composition, source, bulk modulus [GPa]
"AlSb (F-43m, zincblende)", lab-measured, 57
"InN (P63mc, wurtzite)", lab-measured, 125.5
LiIO3 (P63), lab-measured, 33.5
"Ba8Si46 (Pm-3n, Type I clathrate)", lab-measured, 67
"W (polycrystal, 293 K)", lab-measured, 313
"SiC (R3m, 15R)", lab-measured, 224
"Mg0.88Fe0.12SiO3 (Pnma, polycrystal, perovskite, isothermal, with K' 3.9, 298 K)", lab-measured, 266
"Sn (polycrystal, 293 K)", lab-measured, 58
Cu (298 K), lab-measured, 135.3
"MgO(Al2O3)3.5 (spinel, adiabatic, 298 K)", lab-measured, 202.6
"RbBr (Fm-3m, rock salt, from stiffness constants)", lab-measured, 13.82
"V (from single-crystal elastic constants, 150 K)", lab-measured, 156.2
BaS, lab-measured, 55.6
Ge3N4 (α), lab-measured, 178
"Al5SiO9.5 (Pbam, mullite, derived from single-crystal elastic constants, 298 K)", lab-measured, 171
Au, lab-measured, 169.1
"SiO2 (stishovite, 300 K)", lab-measured, 306
"Ti (P63/mmc, hcp, adiabatic, 298 K)", lab-measured, 107.3
Dy (isothermal), lab-measured, 39
"Au (from single-crystal elastic constants, 298 K)", lab-measured, 165.7
"Cr (Im-3m, bcc, adiabatic, 300 K)", lab-measured, 162
LiF (isothermal), lab-measured, 65
"Er (P63/mmc, hexagonal close-packed)", lab-measured, 41.07
"MoSi2 (I4/mmm, tetragonal, about 95% dense, 5.991 g/cc)", lab-measured, 191.8
"NaCl (Fm-3m, NaCl structure, 300 K)", lab-measured, 24
BN (cubic), lab-measured, 370
"(Ca0.49Mg2.51)(MgSi)Si3O12 (tetragonal majorite garnet, isothermal)", lab-measured, 164.8
MgO, lab-measured, 154.34
"SrF2 (Fm-3m, fluorite, from stiffness constants)", lab-measured, 69.87
"Sb (trigonal, Reuss value derived from single-crystal elastic constants, 293 K)", lab-measured, 36.2
"SiO2 (α-cristobalite, adiabatic, isotropic average, 298 K)", lab-measured, 16.4
HgSe, lab-measured, 48.3